{"formula": "LaBr3", "source": "measured", "heat of fusion [kJ/mol]": 54}
{"formula": "MgO", "source": "measured", "heat of fusion [kJ/mol]": 78}
{"formula": "Mg (P63/mmc, hcp, 99.9% purity)", "source": "measured", "heat of fusion [kJ/mol]": 8.8}
{"formula": "NaCl", "source": "measured", "heat of fusion [kJ/mol]": 26}
{"formula": "H2O (ice I, 273.15 K)", "source": "measured", "heat of fusion [kJ/mol]": 6}
{"formula": "TlNO3 (cubic)", "source": "measured", "heat of fusion [kJ/mol]": 8.8}
{"formula": "GaBr3", "source": "measured", "heat of fusion [kJ/mol]": 12}
{"formula": "Ca", "source": "measured", "heat of fusion [kJ/mol]": 8.7}
{"formula": "Sm", "source": "measured", "heat of fusion [kJ/mol]": 8.7}
{"formula": "FeSi", "source": "measured", "heat of fusion [kJ/mol]": 70}
{"formula": "LiCl", "source": "measured", "heat of fusion [kJ/mol]": 21}
{"formula": "N2O (solid)", "source": "measured", "heat of fusion [kJ/mol]": 6.5}
{"formula": "Bi (R-3m, α-As type)", "source": "measured", "heat of fusion [kJ/mol]": 11}
{"formula": "Na (Im-3m, bcc)", "source": "measured", "heat of fusion [kJ/mol]": 2.6}
{"formula": "LiH", "source": "measured", "heat of fusion [kJ/mol]": 21}
{"formula": "VO2", "source": "measured", "heat of fusion [kJ/mol]": 57}
{"formula": "H2O2 (solid)", "source": "measured", "heat of fusion [kJ/mol]": 12}
{"formula": "Al2O3", "source": "measured", "heat of fusion [kJ/mol]": 113}
{"formula": "CaF2", "source": "measured", "heat of fusion [kJ/mol]": 30}
{"formula": "As2O3 (monoclinic)", "source": "measured", "heat of fusion [kJ/mol]": 17}
{"formula": "NaI", "source": "measured", "heat of fusion [kJ/mol]": 22}
{"formula": "SrI2", "source": "measured", "heat of fusion [kJ/mol]": 20}
{"formula": "RbCl", "source": "measured", "heat of fusion [kJ/mol]": 24}
{"formula": "Mg2Ga", "source": "measured", "heat of fusion [kJ/mol]": 24}